According to lab measurements, Y3GaFe4O12 (powder) has a Curie temperature of 458 K.
In the laboratory, Ni0.6Cu0.4 shows a Curie temperature of 173 K.
According to lab measurements, Ce0.33Th0.67Al3 has a Curie temperature of 5 K.
In the laboratory, Ni0.906Cr0.094 shows a Curie temperature of 130 K.
In the laboratory, Mg1.3Fe1.4Ti0.3O4 (Fd-3m, polycrystal, spinel, slowly cooled) shows a Curie temperature of 460 K.
According to lab measurements, BaIr0.52Zn0.52Fe10.96O19 (P63/mmc, M structure (magnetoplumbite)) has a Curie temperature of 560 K.
In the laboratory, CeMnSi2 (Cmcm, TbFeSi2 type) shows a Curie temperature of 398 K.
According to lab measurements, La2Fe14B has a Curie temperature of 542 K.
In the laboratory, Fe2O3 (γ) shows a Curie temperature of 985 K.
In the laboratory, Ni0.39Fe0.585Mn0.025 shows a Curie temperature of 608 K.
In the laboratory, Ba2Zn2Fe12O22 (R-3m, Y-type hexaferrite) shows a Curie temperature of 400 K.
According to lab measurements, NpFe2 (Fd-3m, cubic Laves phase (MgCu2 type)) has a Curie temperature of 492 K.
In the laboratory, Fe2O3 (γ, defect inverse spinel) shows a Curie temperature of 948 K.
In the laboratory, CuCr2Se3.2Br0.8 shows a Curie temperature of 307 K.
In the laboratory, Gd0.9Sc0.1 shows a Curie temperature of 251 K.
In the laboratory, BaMnFe6O11 (Y-type hexaferrite) shows a Curie temperature of 560 K.